TlBr (from fit of sigma, not sigma T, 323 to 730 K) by measurement -> activation energy of ionic conduction 0.8 eV
LiBr (extrinsic, low-temperature range, 303 to 573 K) by measurement -> activation energy of ionic conduction 0.5558 eV
Li3.6Ge0.6V0.4O4 (for Li) by measurement -> activation energy of ionic conduction 0.44 eV
Zr0.85Ca0.15O1.85 (from ln(conductivity) vs 1/T, independent of oxygen pressure, for O) by measurement -> activation energy of ionic conduction 1.26 eV
Li7P3S11 (crystalline, synthesised in acetonitrile, annealed at 260 C in argon, for Li) by measurement -> activation energy of ionic conduction 0.37 eV
NaCl (doped with Ba2+) by measurement -> activation energy of ionic conduction 0.99 eV
Ca3(PO4)2 (α-bar (high-temperature), with P2O5 excess, tentatively assigned to Ca vacancies, for Ca, 1723 to 1923 K) by measurement -> activation energy of ionic conduction 1.2 eV
(ZrO2)0.88(Y2O3)0.12 (for O, 1123 to 1273 K) by measurement -> activation energy of ionic conduction 1.04 eV
La0.25Na0.20Li0.05TaO3 (perovskite, nominal composition, for Li) by measurement -> activation energy of ionic conduction 0.37 eV
Li1.3Ti1.7Al0.3(PO4)3 (ceramic, NASICON, total conductivity, apparent, approximate, non-Arrhenius, for Li, 298 to 473 K) by measurement -> activation energy of ionic conduction 0.35 eV
Ce0.8Sm0.16Sr0.03Ba0.01O1.88 (ceramic, total conductivity in air, oxygen content nominal, for O, 873 to 1173 K) by measurement -> activation energy of ionic conduction 0.81 eV
KAg4I5 (for Ag) by measurement -> activation energy of ionic conduction 0.1 eV
Li3.25Ge0.25P0.75S4 (monoclinic, for Li) by measurement -> activation energy of ionic conduction 0.21 eV
Li3PS4 (thio-LISICON, for Li) by measurement -> activation energy of ionic conduction 0.47 eV
KCl (intrinsic) by measurement -> activation energy of ionic conduction 2.06 eV
Zr0.87Ca0.13O1.87 (cubic fluorite, extrinsic, high-temperature range, for O, 1623 to 1923 K) by measurement -> activation energy of ionic conduction 0.68 eV